Values from experiment

Cu (tabulated as Cv, said usable as Cp, 300 K) was studied experimentally, and its heat capacity equals 5.8 cal/(mol K). As measured, Hg2SO4 (298 K) is found to have a heat capacity of 31.5 cal/(mol K). Na2B4O7 (crystalline, 298 K) was studied experimentally, and its heat capacity equals 44.64 cal/(mol K). As measured, Cs (298 to 301.8 K) is found to have a heat capacity of 7.55 cal/(mol K). As measured, BeO (293 K) is found to have a heat capacity of 5.95 cal/(mol K). As measured, Dy (P63/mmc, hcp) is found to have a heat capacity of 6.58 cal/(mol K). As measured, Pb (constant pressure, 293 K) is found to have a heat capacity of 6.3 cal/(mol K). As measured, NbBr5 (298 K) is found to have a heat capacity of 37.212 cal/(mol K).